Reported measurements

SmRh2 (approximate) | lab-measured | Curie temperature 20 K